Measured properties

compound, source, heat of adsorption [kcal/mol]
"C (powder, graphite, graphitized carbon black (Sterling MT), for cyclohexane C6H12)", experimental, 8.7
"Ni ((100) face, per H atom, for H)", experimental, 63
"Rh (gas phase, for C2H4)", experimental, 50
"Fe (gas phase, for C2H4)", experimental, 68
"Pt ((321) face, initial, low coverage (maximum value), for Xe)", experimental, 7.8
"Ni (film, initial heat, evaporated film, for C2H4)", experimental, 58
"Pt ((110) face, for CO)", experimental, 32
"Cr2O3 (powder, outgassed at 400 C, small gas charges, for O2, 90 K)", experimental, 27
"Na0.97(AlO2)(SiO2)1.48 (zeolite X, zero coverage, evacuated at 400 C, partly decationized, for C2H4)", experimental, 9.2
"Cr2O3 (chemisorption, low coverage, surface pre-oxidized in oxygen, for CO, 298 K)", experimental, 28
"W ((144) face, for H2)", experimental, 34
"W (film, initial heat, evaporated film, for H2)", experimental, 45
"Ni (powder, initial heat, metal powder, for H2)", experimental, 21
"ZnO (initial heat, oxidized surface, for CO2, 298 K)", experimental, 13
"Pt (film, β2 state, for H2, 278 to 295 K)", experimental, 21
"Fe (initial heat, per mole H2, for H2)", experimental, 32
"Ta (film, initial value, for CO, 273 K)", experimental, 134
"W (film, initial heat, evaporated film, for O2)", experimental, 194
"Ru ((001) face, atomic adsorption, per adatom relative to free atom, for O)", experimental, 100
"Ta (film, initial heat, low coverage, evaporated film, for CO2)", experimental, 182
"Pt (metal-H bond strength at step sites of stepped Pt(S)-[9(111)x(111)], for H)", experimental, 57.6
"C (powder, graphite, graphitized thermal carbon black, for n-hexane, 373 K)", experimental, 10.4
"C (powder, graphite, graphitized thermal carbon black, for acetic acid, 373 K)", experimental, 8.3
"C (powder, graphite, graphitized carbon black (Sterling MT), low coverage, for ethylbenzene, 435 K)", experimental, 12.7
"Rh (film, initial heat, for O2, 296 K)", experimental, 120
"C (powder, graphite, isosteric, zero-coverage limit, graphitized carbon black, for C6H6, 403 to 493 K)", experimental, 9.18
Ta (for C2H4), experimental, 138
"W (film, for H2, 298 K)", experimental, 45
"C (powder, graphite, graphitized carbon black (Sterling MT), for n-C9H20)", experimental, 14.8
"W (dissociative chemisorption, per mole H2, for H2)", experimental, 46
"C (powder, uncoated graphitized carbon, low coverage, for n-pentane, 373 to 423 K)", experimental, 8.9
"Pt ((111) face, for H)", experimental, 61